LaBr3 by measurement -> melting point 1058 K
Co (γ) by measurement -> melting point 1763 K
YbCl3 by measurement -> melting point 1138 K
As (under its own vapour pressure, above 1 atm; sublimes at 883 K at 1 atm) by measurement -> melting point 1090 K
Ce (bcc) by measurement -> melting point 1073 K
Li2SiO3 by measurement -> melting point 1475 K
HgS (F-43m, zinc blende) by measurement -> melting point 1093 K
BaZrO3 (film, cubic, flame-sprayed coating) by measurement -> melting point 2961 K